Reported measurements

Task: give the experimental result for NiO (very pure crystals, small Cr concentrations, for Cr).
Answer: activation energy of diffusion 67.4 kcal/mol

Q: What activation energy of diffusion has been measured for Fe0.999993Pb0.000007 (for Fe, 1023 to 1163 K)?
A: 67.56 kcal/mol.